Measured properties

MoNbTaVW by measurement -> Young's modulus 180 GPa
MoS2 (monolayer, exfoliated suspended monolayer, from 2D modulus, in the basal plane) by measurement -> Young's modulus 270 GPa
HfB2 (ceramic, 1073 K) by measurement -> Young's modulus 485 GPa
AlB2 (platelet) by measurement -> Young's modulus 500 GPa
Si3N4 by measurement -> Young's modulus 289 GPa
In2O3 (film, crystallised by plasma bombardment at -800 V bias, on glass, 30 nm indentation depth, 298 K) by measurement -> Young's modulus 160 GPa
V (bcc) by measurement -> Young's modulus 130 GPa
Al2O3 (polycrystal, α, 99.9% pure continuous fibre) by measurement -> Young's modulus 380 GPa
SiO2 (quartz, x-cut, along a) by measurement -> Young's modulus 79 GPa
SiC (bulk) by measurement -> Young's modulus 480 GPa
ZnS (F-43m, zincblende, isotropic polycrystal average) by measurement -> Young's modulus 93 GPa
Fe0.938Si0.062 (3.2% Si by weight, along [110]) by measurement -> Young's modulus 197 GPa
TiC (nominal handbook value) by measurement -> Young's modulus 462 GPa
Si3N4 by measurement -> Young's modulus 297 GPa
SiC (ceramic, representative value for bearing-grade ceramic) by measurement -> Young's modulus 440 GPa
Ni3Al (Pm-3m, L1_2) by measurement -> Young's modulus 203 GPa
Na0.35Bi0.35Sr0.3TiO3 (ceramic, cubic perovskite, over 95% dense, 298 K) by measurement -> Young's modulus 148 GPa
Si3N4 (ceramic, hot-pressed with Y2O3 sintering aid, 298 K) by measurement -> Young's modulus 310 GPa
Fe3O4 (magnetite) by measurement -> Young's modulus 231 GPa
TiAl by measurement -> Young's modulus 176 GPa
(ZrO2)0.97(Y2O3)0.03 (ceramic, tetragonal, hot-pressed, 99.5% dense, 298 K) by measurement -> Young's modulus 209 GPa
Be (polycrystal) by measurement -> Young's modulus 308 GPa
Bi6Cu2Se3.4Cl0.6O6 (polycrystal) by measurement -> Young's modulus 53 GPa
Al2O3 (specific gravity 3.8, not fully dense, 293 K) by measurement -> Young's modulus 345 GPa
Be (298 K) by measurement -> Young's modulus 304 GPa
Pt (film, sputter deposited) by measurement -> Young's modulus 170 GPa
SiC (polycrystal average from single-crystal values, 298 K) by measurement -> Young's modulus 401 GPa
W (same in all crystal directions, 298 K) by measurement -> Young's modulus 385 GPa
SiC (373 K) by measurement -> Young's modulus 400 GPa
AlN by measurement -> Young's modulus 331 GPa
Au (298 K) by measurement -> Young's modulus 81 GPa
Te (A8) by measurement -> Young's modulus 47 GPa